Experimental results

[measured] LiGaO2 (orthorhombic, point group mm2): density = 4.187 g/cm³
[measured] Au (specific gravity, water at 0 C = 1): density = 19.34 g/cm³
[measured] SrO2 (I4/mmm, tetragonal): density = 4.7 g/cm³
[measured] SiO2 (amorphous, film, approximate, depends on oxidation or deposition process, 300 K): density = 2.2 g/cm³
[measured] VNH4(SO4)2(H2O)12: density = 1.69 g/cm³
[measured] LiNd3GeS7 (hexagonal, calculated from X-ray cell): density = 4.788 g/cm³
[measured] AgGaGe5Se12 (orthorhombic, calculated from X-ray cell): density = 4.731 g/cm³
[measured] Al2SiO5 (Pnma, sillimanite, specific gravity, natural mineral): density = 3.2 g/cm³
[measured] MgSiO3 (298 K): density = 3.192 g/cm³
[measured] Ce0.33NbO3 (perovskite, from unit-cell volume): density = 5.197 g/cm³
[measured] TeO2 (orthorhombic, 298 K): density = 5.9 g/cm³
[measured] K2O (cubic, 298 K): density = 2.32 g/cm³
[measured] Au0.572Ag0.378Pt0.050: density = 16.1 g/cm³
[measured] Na2Sn(OH)6 (given as specific gravity): density = 3.03 g/cm³
[measured] Na3AlBeSi2O8 (P21212, orthorhombic): density = 2.4 g/cm³
[measured] PbTe (altaite, 293 K): density = 8.164 g/cm³